Values from experiment

Experiments find that In2O3 (film, 5.4e+19 carriers per cm³, Sn-doped (ITO), indirect, from alpha^1/2 plot, approximate, optical absorption) has an optical gap of 2.8 eV.

Experiments find that Se0.3Te0.7 (approximate, nominal composition, optical absorption) has an optical gap of 0.6 eV.

Experiments find that ZnO (direct) has an optical gap of 3.37 eV.

Experiments find that Si (amorphous, film, a-Si:H, hydrogenated, undoped, 13 MHz glow discharge) has an optical gap of 1.79 eV.